Laboratory data

By experiment, one obtains for MoF3 (rhombohedral VF3 type, approximate, for Mo) an ordered moment of 3 μB.
By experiment, one obtains for CeRhSi3 (I4mm, tetragonal, for Ce) an ordered moment of 0.13 μB.
Measurements on Fe2.875Cr0.125Al0.5Si0.5 (Fm-3m, powder, DO3, Fe on B sites, nominal composition, for Fe, 298 K) yield an ordered moment of 2.38 μB.
Measurements on FeNi3 (Pm-3m, Cu3Au type (L1_2), for Ni, 298 K) yield an ordered moment of 0.62 μB.
Measurements on MnSn2 (tetragonal, for Mn) yield an ordered moment of 2.3 μB.
By experiment, one obtains for CaCrO3 (Pnma, orthorhombic perovskite, for Cr) an ordered moment of 1.09 μB.
Measurements on Ni2MnGa (tetragonal martensite, extrapolated to 0 K, for Ni) yield an ordered moment of 0.36 μB.
Measurements on Yb2O3 (Ia-3, site II, for Yb, 1.25 K) yield an ordered moment of 1.86 μB.
Measurements on MnAs (P63/mmc, powder, NiAs type, magnetic form factor extrapolated to zero scattering vector, for Mn, 293 K) yield an ordered moment of 2.7 μB.
By experiment, one obtains for FeTiO3 (R-3, ilmenite, for Fe) an ordered moment of 4 μB.
By experiment, one obtains for SrLaFeO4 (I4/mmm, K2NiF4 type, for Fe) an ordered moment of 4.96 μB.
Measurements on La0.95Ba0.05Mn0.95Ti0.05O3 (Pnma, orthorhombic perovskite, antiferromagnetic component only, for Mn, 4.2 K) yield an ordered moment of 3.6 μB.